Measured properties

According to lab measurements, AlN (ceramic, hot-pressed, 2% porosity, 298 to 1273 K) has a linear thermal expansion coefficient of 5.64 10⁻⁶/K. In the laboratory, SiC (ceramic, hot-pressed, 293 to 1273 K) shows a linear thermal expansion coefficient of 4.8 10⁻⁶/K. In the laboratory, Sb (along c, 288 to 298 K) shows a linear thermal expansion coefficient of 15.6 10⁻⁶/K. According to lab measurements, BeO (ceramic, 99% beryllia, 298 to 573 K) has a linear thermal expansion coefficient of 6 10⁻⁶/K. According to lab measurements, Li2Si2O5 (mean linear, 293 to 873 K) has a linear thermal expansion coefficient of 11 10⁻⁶/K. According to lab measurements, BaGdCo2O6 (double perovskite, oxygen-deficient (O6-delta), low-temperature range, 373 to 623 K) has a linear thermal expansion coefficient of 18 10⁻⁶/K. In the laboratory, SiO2 (amorphous, 373 K) shows a linear thermal expansion coefficient of 0.51 10⁻⁶/K. In the laboratory, Os (polycrystal, 323 K) shows a linear thermal expansion coefficient of 4.8 10⁻⁶/K. In the laboratory, LiTaO3 (linear term of quadratic fit about 25 C, along a, 298 K) shows a linear thermal expansion coefficient of 16.2 10⁻⁶/K. According to lab measurements, Al (heavily rounded value) has a linear thermal expansion coefficient of 23 10⁻⁶/K. In the laboratory, BaSnO3 (ceramic, cubic, 273 to 593 K) shows a linear thermal expansion coefficient of 9.3 10⁻⁶/K. In the laboratory, V (polycrystal, 90 to 273 K) shows a linear thermal expansion coefficient of 6.6 10⁻⁶/K.